{"formula": "CuHoPbSe3 (orthorhombic)", "source": "experimental", "unit cell": "c = 13.42 Å"}
{"formula": "Pt (Fm-3m, fcc)", "source": "experimental", "unit cell": "a = 3.91 Å"}